- Al (mean of literature values): work function (measured) 4.2 eV
- W ((111) face): work function (measured) 4.5 eV
- Mg: work function (measured) 3.6 eV
- Ag2S: work function (measured) 4.3 eV
- Sn (from metal/insulator/metal junction, relative to Al at 4.08 eV): work function (measured) 4.4 eV
- As: work function (measured) 4.8 eV
- Lu: work function (measured) 2.9 eV
- W ((111) face, Richardson value, A = 52 A/cm2/K2): work function (measured) 4.4 eV
- PdC0.2 (polycrystal): work function (measured) 4.5 eV
- Mo (zero-temperature intercept of linear fit in T): work function (measured) 4.5 eV
- Mg (average of literature values): work function (measured) 3.7 eV
- Mg: work function (measured) 3.6 eV
- Cr: work function (measured) 4.2 eV
- SrO (film, coating on metal, extrapolated to 0 K from linear high-temperature fit): work function (measured) 1.6 eV
- LaB6 (approximate): work function (measured) 2.6 eV
- W ((116) face, Richardson plot, extrapolated to 0 K): work function (measured) 4.3 eV